Measured properties

composition, source, unit cell
HgS (α (cinnabar)), experimental, c = 9.504 Å
ReCl5, experimental, "a = 9.24 Å, b = 11.54 Å, c = 12.03 Å"
MnF3, experimental, "a = 8.9 Å, b = 5.04 Å, c = 13.45 Å"
VO2 (VO2 (B)), experimental, b = 3.702 Å
"Fe4GaSb12 (Im-3, filled skutterudite, metastable compound)", experimental, a = 9.165 Å
"Be(BH4)2 (tetragonal, helical polymer structure)", experimental, a = 13.62 Å
"HfO2 (powder, cotunnite-type (ortho II), metastable, quenched from 38.5 GPa to 0.1 MPa, 298 K)", experimental, "a = 3.302 Å, b = 5.569 Å, c = 6.453 Å"
"Ga2O3 (R-3c, α (corundum))", experimental, "a = 4.982 Å, c = 13.433 Å"
"Au2AlZr (powder, CsCl type, annealed at 500 C; Cu2AlMn-type cell with doubled a not excluded)", experimental, a = 3.281 Å
Sr3UO6, experimental, "a = 6.013 Å, b = 6.214 Å, c = 8.614 Å"
"Cu2SiTe3 (cubic or tetragonal, not established)", experimental, a = 5.93 Å
"Mn2P (P-62m, C22 (Fe2P type))", experimental, "a = 6.07 Å, c = 3.45 Å"
WFeB (TiNiSi type), experimental, "a = 5.832 Å, b = 3.161 Å, c = 6.81 Å"
Y0.33TaO3 (monoclinic perovskite), experimental, "a = 3.82 Å, b = 3.83 Å, c = 7.74 Å"
"TaSe2 (R3m, 6R)", experimental, c = 37.826 Å
Au2Bi (maldonite), experimental, a = 7.958 Å